Measured properties

formula, source, density [g/cm³]
Pb0.92La0.08(Zr0.65Ti0.35)0.98O3, lab-measured, 7.8